Reported measurements

[experimental] Be (hcp): Poisson's ratio = 0.02
[experimental] GaAs (along [100], 298 K): Poisson's ratio = 0.3
[experimental] Al61Cr12Ti27: Poisson's ratio = 0.19
[experimental] Sn (interpolated between 288 and 318 K, 300 K): Poisson's ratio = 0.368